Laboratory data

Measurements on Tm (293 K) yield a longitudinal speed of sound of 3 km/s. By experiment, one obtains for FeAl2O4 (Fd-3m, spinel, along [001]) a longitudinal speed of sound of 7.9 km/s. Measurements on SiO2 (amorphous, acoustic velocity for backward Brillouin scattering) yield a longitudinal speed of sound of 6 km/s. Measurements on Mo (Im-3m, bcc, at 2.25 MHz) yield a longitudinal speed of sound of 6.4 km/s. By experiment, one obtains for H2O (ice, isotropic solid, 273 K) a longitudinal speed of sound of 4 km/s. By experiment, one obtains for KAl3Si3O10(OH)2 (muscovite, along [001]) a longitudinal speed of sound of 4.4 km/s. Measurements on TlPbI3 (along c) yield a longitudinal speed of sound of 2.3 km/s. Measurements on Pb5(SiO4)(VO4)2 (hexagonal, along c, 293 K) yield a longitudinal speed of sound of 3.6 km/s. By experiment, one obtains for Tl3VS4 (cubic, along [100], 298 K) a longitudinal speed of sound of 2.8 km/s. Measurements on KPb2Nb5O15 (orthorhombic, Hill average of single-crystal constants, adiabatic, 298 K) yield a longitudinal speed of sound of 4.7 km/s. By experiment, one obtains for GdAlO3 (polycrystal, perovskite structure) a longitudinal speed of sound of 6.8 km/s. By experiment, one obtains for SiO2 (quartz, X-cut, along a) a longitudinal speed of sound of 5.8 km/s. Measurements on ZnS (F-43m, β, along [110]) yield a longitudinal speed of sound of 5.5 km/s. By experiment, one obtains for Bi (isotropic solid, 293 K) a longitudinal speed of sound of 2.2 km/s. By experiment, one obtains for Mg (drawn, annealed) a longitudinal speed of sound of 5.8 km/s. By experiment, one obtains for TiO2 (rutile, along [100], 298 K) a longitudinal speed of sound of 8 km/s. Measurements on BaO (Fm-3m, rock salt, adiabatic, Hill average of single-crystal constants, 298 K) yield a longitudinal speed of sound of 4.5 km/s. Measurements on TiBe12 (ceramic) yield a longitudinal speed of sound of 12 km/s. Measurements on GaAs (F-43m, zincblende, along [001], 298 K) yield a longitudinal speed of sound of 4.7 km/s. Measurements on MnP (along c, 296 K) yield a longitudinal speed of sound of 4.8 km/s. Measurements on Tl3VS4 (I-43m, cubic, along c) yield a longitudinal speed of sound of 2.8 km/s. By experiment, one obtains for C (Fd-3m, diamond, average longitudinal velocity) a longitudinal speed of sound of 18 km/s. Measurements on Th (cubic, along [100], 298 K) yield a longitudinal speed of sound of 2.5 km/s. Measurements on Zn (polycrystal, textured drawn bar, 30 deg from bar axis) yield a longitudinal speed of sound of 4 km/s. By experiment, one obtains for CsC24 (stage 2, along c, 298 K) a longitudinal speed of sound of 3.6 km/s. By experiment, one obtains for BeO (ceramic, 5.6% voids) a longitudinal speed of sound of 12 km/s. By experiment, one obtains for Bi (bulk (plate) velocity) a longitudinal speed of sound of 2.2 km/s. Measurements on NH4Br (solid, along [100], 293 K) yield a longitudinal speed of sound of 3.7 km/s. Measurements on PbMoO4 (Hill average from single-crystal elastic constants, 298 K) yield a longitudinal speed of sound of 3.9 km/s. Measurements on B4C yield a longitudinal speed of sound of 14 km/s. Measurements on LiC18 (stage 2, along c) yield a longitudinal speed of sound of 4.1 km/s. By experiment, one obtains for C (diamond) a longitudinal speed of sound of 18 km/s.